Experiments find that GaTe (film, optical absorption, 298 K) has an optical gap of 1.4 eV.
Experiments find that SbSeBr (E parallel to c, along c) has an optical gap of 1.9 eV.
Experiment gives Cu4SnS4 (film, film thickness 0.25 um, structurally disordered, optical absorption) an optical gap of 1.5 eV.
Experiment gives AgCd2GaS4 (orthorhombic, 300 K) an optical gap of 2.1 eV.
Experiments find that CdS (film, hexagonal, chemical bath film, Cu-coated, annealed in air at 300 C, Cu-doped, transmittance derivative) has an optical gap of 2.5 eV.
Experiment gives Se (amorphous, photon energy where absorption coefficient is 100 cm-1, 298 K) an optical gap of 1.8 eV.
Experiment gives Cu29.66Zn9.88Sn11.60Mg2.39S10.23Se36.24 (film, kesterite, composition from EDS, Tauc plot, 298 K) an optical gap of 1.1 eV.
Experiments find that ZnSe (F-43m, zincblende, 297 K) has an optical gap of 2.7 eV.
Experiment gives Ga2O3 (film, β, direct-allowed Tauc plot, polycrystalline, annealed at 1000 °C, without buffer layer on quartz glass, Tauc plot) an optical gap of 4.9 eV.
Experiments find that LiCaAlF6 (optical absorption edge) has an optical gap of 10.7 eV.
Experiment gives WO3 (film, indirect-transition Tauc plot, hydrothermally synthesized nanocrystalline film, Kubelka-Munk Tauc plot) an optical gap of 2.6 eV.
Experiments find that Mg0.36Zn0.64O (film, direct, upper end of linear range, near onset of MgO segregation, optical transmittance, 298 K) has an optical gap of 4.2 eV.